Experimental results

When Ca2B6O11(H2O)5 (at 1 kHz, along x3, 293 K) is measured, the static permittivity is 25. When Pb(Zn0.33333Nb0.66667)0.955Ti0.045O3 (along a, 298 K) is measured, the static permittivity is 3100. When Ba2NaNb5O15 (mm2, eps22, unclamped, along b) is measured, the static permittivity is 247. Researchers measured HfO2 (film, approximate, sputtered and thermally oxidised) and found that its static permittivity is 22. When Ca2ErTaO6 (ceramic, microwave frequency) is measured, the static permittivity is 26. When Sr5Ce2Ti8O25 (ceramic, at 2.3 GHz) is measured, the static permittivity is 142. Researchers measured Pb(Fe0.5Nb0.5)O3 (along polar axis, 300 K) and found that its static permittivity is 2000. When Ag2MoO4 (ceramic, microwave frequency, sintered at 450 °C) is measured, the static permittivity is 8.08. When Hf0.59Sn0.27Ti0.34O2 (film, PEALD film about 27.8 nm thick on Si, with 7.5% C and 2.35% Cl impurity) is measured, the static permittivity is 25.1. Researchers measured SrTiO3 (polycrystal, at 1 kHz, 298 K) and found that its static permittivity is 176. When PbNi0.01W0.01Mn0.0233Nb0.0467Zr0.4641Ti0.4459O3 (ceramic, poled, free (constant stress), along poling axis, with 0.5 wt% PbO, 0.3 wt% Fe2O3 and 0.25 wt% CeO2 added) is measured, the static permittivity is 1437. When SrTiO3 (film, 40 nm thick film between oxide electrodes) is measured, the static permittivity is 290. When Ba4.3167Sm9.4556Ti17AlO54 (ceramic, microwave frequency) is measured, the static permittivity is 70.2. When ZnAl2O4 (Fd-3m, ceramic, spinel, microwave frequency, spark plasma sintered) is measured, the static permittivity is 8.71. When PbTi0.48Zr0.52O3 (ceramic, poled, constant strain (clamped), along a) is measured, the static permittivity is 612. Researchers measured CaF2 (Fm-3m, fluorite, 200 K) and found that its static permittivity is 6.66.